composition	unit cell (experimental)
PbFe0.5Nb0.5O3 (Pm-3m, cubic perovskite)	a = 4.01 Å